Researchers measured Ca2B5(SiO9)(OH)5 (at 589 nm, howlite, single value) and found that its refractive index is 1.59. When Mg3BeAl8O16 (at 589 nm, taaffeite, natural gemstone 1, in the basal plane) is measured, the refractive index is 1.723. When Ag (film, at 4000 nm, 298 K) is measured, the refractive index is 1.89. When Al2O3 (at 700 nm, α (sapphire), grown by heat exchanger method, along c) is measured, the refractive index is 1.7573. When Fe3(PO4)2(H2O)8 (at 589 nm, vivianite) is measured, the refractive index is 1.6. Researchers measured NaF (Fm-3m, at 589 nm, rock salt (B1)) and found that its refractive index is 1.328. Researchers measured CaTiSiO5 (at 671 nm, titanite, greatest principal value) and found that its refractive index is 2.0407. When Ca(NO3)2(H2O)4 (at 589 nm, monoclinic, greatest principal value, 298 K) is measured, the refractive index is 1.504.